Reported measurements

- CuCr0.75Rh1.25Se4 (Fd-3m, spinel): Curie temperature (experimental) 190 K
- TbAl1.6Ni0.4: Curie temperature (experimental) 59 K
- La0.8Ag0.2MnO3: Curie temperature (experimental) 278 K
- Tb0.6Y0.4Al2: Curie temperature (experimental) 51 K
- ErCo0.15Al1.85 (Fd-3m, C15): Curie temperature (experimental) 25 K
- Ce1.5Nd1.5Al (polycrystal, approximate): Curie temperature (experimental) 24 K
- Zr0.95Hf0.05Zn2: Curie temperature (experimental) 13 K
- Tb2Co7B3 (P6/mmm): Curie temperature (experimental) 355 K
- CdCr2S4 (spinel): Curie temperature (experimental) 86 K
- Fe0.888Zn0.112 (solid solution): Curie temperature (experimental) 981.3 K
- Co (bulk-like): Curie temperature (experimental) 1382 K
- Er0.4Ho0.6Rh4B4: Curie temperature (experimental) 3.6 K
- Nd0.7Sr0.3MnO3 (film, 16O isotope): Curie temperature (experimental) 203.9 K
- MnIn0.3Cr1.7S4 (Fd-3m, spinel): Curie temperature (experimental) 36 K
- EuC2 (zero field): Curie temperature (experimental) 20 K
- GdNi5 (P6/mmm, CaCu5 type): Curie temperature (experimental) 27 K